## Sr(BrO3)2(H2O) (monoclinic)
Lab-measured results
density: 3.8 g/cm³

## Co2SiO4 (Pnma, olivine, 298 K)
Lab-measured results
density: 4.7 g/cm³